Measured properties

| composition | activation energy of diffusion [eV], measured |
|---|---|
| PbS (stoichiometric, for Pb, 773 to 1073 K) | 1 |